Measured properties

formula, source, superconducting temperature [K]
LiMo6Se8 (Chevrel phase), experimental, 3.9
YB6 (approximate), experimental, 7
YBa0.6Sr1.4Cu3O7 (123), experimental, 78
"Bi2Sr2CuO6 (I4/mmm, nominal oxygen content)", experimental, 10
"Nb (film, 10 nm thick film on sapphire)", experimental, 7.1
Tl2Ba2CaCu2O8 (tetragonal Tl-2212), experimental, 108
"TlBa2Ca2Cu3O9 (Tl-1223, optimally doped, nominal oxygen content)", experimental, 133
"Nb3Pt (Pm-3n, A15, order parameter 1.00, 900 °C slow cooled)", experimental, 11
LaO0.9F0.1BiSe2 (nominal F content), experimental, 3.2
"YBa2Cu3O7 (123, orthorhombic, approximate value)", experimental, 90
Ge10Ir4Lu5 (tP38 (Co4Sc5Si10)), experimental, 2.6
RhHf2 (cubic), experimental, 2